Laboratory data

compound & method & resistivity [μΩ cm] \\
\hline
Pt0.8Ir0.2 (electrical conductivity) & experiment & 31 \\
Ho (hcp, 298 K) & experiment & 81 \\
TiSi2 (film, co-sputtered alloy, sintered at 900 C) & experiment & 25 \\
NiTi (Pm-3m, B2 austenite) & experiment & 100 \\